Reported measurements

[measured] Ni (Fm-3m, fcc, 298 K): density = 8.9 g/cm³
[measured] La: density = 6.154 g/cm³
[measured] TiO2 (brookite): density = 4.14 g/cm³
[measured] NaNO2: density = 2.168 g/cm³